AlN (ceramic, 298 to 373 K) was studied experimentally, and its linear thermal expansion coefficient equals 3.6 10⁻⁶/K.
NaCl (283 K) was studied experimentally, and its linear thermal expansion coefficient equals 39.5 10⁻⁶/K.
As measured, Ta (273 to 373 K) is found to have a linear thermal expansion coefficient of 6.48 10⁻⁶/K.
As measured, Mg2Al4Si5O18 (ceramic, cordierite) is found to have a linear thermal expansion coefficient of 1.6 10⁻⁶/K.
As measured, U (orthorhombic, along a, 400 K) is found to have a linear thermal expansion coefficient of 24 10⁻⁶/K.
Ta2O5 (α (tetragonal), 296 K) was studied experimentally, and its linear thermal expansion coefficient equals 3.2 10⁻⁶/K.
Cd (P63/mmc, hcp, 273 to 373 K) was studied experimentally, and its linear thermal expansion coefficient equals 29.4 10⁻⁶/K.
As measured, Nb2C is found to have a linear thermal expansion coefficient of 8.7 10⁻⁶/K.
CaSiO3 (α, mean, 298 to 973 K) was studied experimentally, and its linear thermal expansion coefficient equals 11.2 10⁻⁶/K.
Ag1.5Cu0.5Se (Fm-3m, fcc, 523 to 573 K) was studied experimentally, and its linear thermal expansion coefficient equals 37.99 10⁻⁶/K.
Pu (C2/m, β, mean over phase range, on heating) was studied experimentally, and its linear thermal expansion coefficient equals 34.4 10⁻⁶/K.
As measured, Sb (along c, 273 to 373 K) is found to have a linear thermal expansion coefficient of 17.5 10⁻⁶/K.